In the laboratory, Zr (polycrystal, β, for Be, 1188 to 1573 K) shows a diffusion prefactor D0 of 0.0833 cm²/s.
According to lab measurements, Pu (δ, interdiffusion, 2.5-6.5 at.% Ga, for Ga, 673 to 807 K) has a diffusion prefactor D0 of 0.098 cm²/s.
According to lab measurements, Cu0.72Zn0.28 (α, chemical interdiffusion coefficient, for Zn, 973 to 1183 K) has a diffusion prefactor D0 of 1.7 cm²/s.
In the laboratory, Zn (for Ag, along c, 593 to 688 K) shows a diffusion prefactor D0 of 0.31 cm²/s.
According to lab measurements, Fe (Im-3m, α, bcc, ferromagnetic range, for Ni) has a diffusion prefactor D0 of 1.4 cm²/s.
In the laboratory, Ti0.832Cr0.168 (for Cr, 1173 to 1473 K) shows a diffusion prefactor D0 of 0.09 cm²/s.
In the laboratory, GaAs (low doping, neutral-vacancy term, for Se) shows a diffusion prefactor D0 of 3000 cm²/s.
In the laboratory, CsF (doped with precursor 133I, for Xe, 423 to 773 K) shows a diffusion prefactor D0 of 0.082 cm²/s.
According to lab measurements, Zr (α, mean including Zircaloy 2 and 4 samples, for H, 548 to 973 K) has a diffusion prefactor D0 of 0.007 cm²/s.
In the laboratory, PbTe (tracer, for Te) shows a diffusion prefactor D0 of 2.7e-06 cm²/s.
According to lab measurements, Ni (below 631 K, for H) has a diffusion prefactor D0 of 0.0048 cm²/s.
In the laboratory, SiO2 (quartz, dry, for O) shows a diffusion prefactor D0 of 3e-07 cm²/s.